{"formula": "CrN (3p, for Cr)", "source": "measured", "core-level binding energy [eV]": 43.2}
{"formula": "ZrO2 (amorphous, film, O 1s, for O)", "source": "measured", "core-level binding energy [eV]": 530.2}
{"formula": "C (monolayer, graphene, C 1s, on Ni(111), top-hcp domains, for C)", "source": "measured", "core-level binding energy [eV]": 285.3}
{"formula": "Cu2S (2p, for S)", "source": "measured", "core-level binding energy [eV]": 162.6}
{"formula": "MoO3 (Mo 3d5/2, for Mo)", "source": "measured", "core-level binding energy [eV]": 233.5}
{"formula": "(NbSe4)3I (3d3/2, for Nb)", "source": "measured", "core-level binding energy [eV]": 206.79}
{"formula": "CuO (2s, C1s at 285.0 eV, for O)", "source": "measured", "core-level binding energy [eV]": 22}
{"formula": "La (4d3/2, for La)", "source": "measured", "core-level binding energy [eV]": 105.3}
{"formula": "GeO2 (Ge 2p, surface oxide on Ge-Sb-Te-based film, for Ge)", "source": "measured", "core-level binding energy [eV]": 1219.8}
{"formula": "CsCl (4d5/2, for Cs)", "source": "measured", "core-level binding energy [eV]": 76.1}
{"formula": "U (4f7/2, for U)", "source": "measured", "core-level binding energy [eV]": 377.4}
{"formula": "TiO2 (powder, Ti 2p3/2, carbon-doped, mainly anatase with some rutile, for Ti)", "source": "measured", "core-level binding energy [eV]": 458}